Dy (enthalpy of atomization) | experimental | cohesive energy 293 kJ/mol
W (atomization enthalpy of standard state, 298 K) | experimental | cohesive energy 849.8 kJ/mol
P (white, enthalpy of atomisation at 298 K, 298 K) | experimental | cohesive energy 314.64 kJ/mol
W (standard enthalpy of atomisation at 298 K, 298 K) | experimental | cohesive energy 850 kJ/mol
Cs (enthalpy of atomisation) | experimental | cohesive energy 76 kJ/mol
Er (atomisation enthalpy at 298 K, from standard state, 298 K) | experimental | cohesive energy 317.1 kJ/mol
K2Cr2O7 (enthalpy of atomisation at 298 K, 298 K) | experimental | cohesive energy 4777.4 kJ/mol
Eu (Im-3m, bcc, enthalpy of formation of the gas at 298 K, 298 K) | experimental | cohesive energy 175.3 kJ/mol
Ir (enthalpy of atomization at 298.15 K, 298.15 K) | experimental | cohesive energy 665.3 kJ/mol
Ga (sublimation enthalpy at 298 K, 298 K) | experimental | cohesive energy 285 kJ/mol
Nb (0 K) | experimental | cohesive energy 718 kJ/mol
Ba (enthalpy of atomization) | experimental | cohesive energy 182 kJ/mol
Mg (heat of sublimation) | experimental | cohesive energy 140.9 kJ/mol
K (enthalpy of sublimation, 298 K) | experimental | cohesive energy 89 kJ/mol
Pt (enthalpy of atomisation at 298 K, 298 K) | experimental | cohesive energy 566 kJ/mol
Na (sublimation enthalpy to atoms) | experimental | cohesive energy 107.5 kJ/mol
Li (standard enthalpy of atomization) | experimental | cohesive energy 159 kJ/mol
Ti (hexagonal, standard enthalpy of atomization at 298 K, 298 K) | experimental | cohesive energy 469.9 kJ/mol
Li (enthalpy of atomization at 298.15 K, 298.15 K) | experimental | cohesive energy 159.4 kJ/mol
Na (enthalpy of sublimation) | experimental | cohesive energy 108.4 kJ/mol
Li (standard enthalpy of atomisation, not 0 K, 298 K) | experimental | cohesive energy 161.5 kJ/mol
Rb (standard enthalpy of atomisation) | experimental | cohesive energy 81 kJ/mol
Li (atomisation enthalpy at 298 K, 298 K) | experimental | cohesive energy 159 kJ/mol
U (enthalpy of atomisation at 298 K, 298 K) | experimental | cohesive energy 488 kJ/mol
ZnS | experimental | cohesive energy 602 kJ/mol
Co (hcp, enthalpy of atomisation at 298 K, 298 K) | experimental | cohesive energy 428 kJ/mol
Pd (sublimation enthalpy) | experimental | cohesive energy 378 kJ/mol
Ru (heat of atomization at 298 K, 298 K) | experimental | cohesive energy 669 kJ/mol
Eu (heat of sublimation) | experimental | cohesive energy 177.8 kJ/mol
Li (enthalpy of atomisation at 298.15 K, 298 K) | experimental | cohesive energy 161 kJ/mol
Cd (heat of atomisation) | experimental | cohesive energy 112 kJ/mol
Ho (standard enthalpy of atomisation) | experimental | cohesive energy 297 kJ/mol